Laboratory data

composition, source, bulk modulus [GPa]
"NaBr (from single-crystal elastic constants, 300 K)", experimental, 19.9
"LiF (cubic, from single-crystal elastic constants, 295 K)", experimental, 69.8
"NaClO3 (adiabatic, 298 K)", experimental, 25.6
"CaF2 (powder, isotropic compact, extrapolated from high pressure to full density)", experimental, 77.4
"RuO2 (P42/mnm, rutile, isothermal)", experimental, 270
"Co2SiO4 (olivine, adiabatic, 298 K)", experimental, 148
"AgF (Fm-3m, B1)", experimental, 61
GaAs (undoped), experimental, 78
"RbBr (Fm-3m, NaCl structure, 298 K)", experimental, 13.82
"Fe3Al2(SiO4)3 (almandine, from single-crystal elastic constants)", experimental, 180.1
"CaWO4 (I41/a, scheelite, adiabatic, 298 K)", experimental, 76.5
"LiCl (Fm-3m, rocksalt, isothermal, from compiled compressibilities, 298 K)", experimental, 29.8
"BeO (P63mc, wurtzite)", experimental, 224
"MgCO3 (R-3c, magnesite, isothermal)", experimental, 112
"IrSb3 (powder, Birch fit below 10 GPa, pressure derivative fixed at 6, 298 K)", experimental, 105
"KZnF3 (Pm-3m, perovskite, adiabatic, 295 K)", experimental, 79.97